In the laboratory, BN (h-BN, 298 K) shows a density of 2.28 g/cm³.
According to lab measurements, NaCl (rocksalt) has a density of 2.164 g/cm³.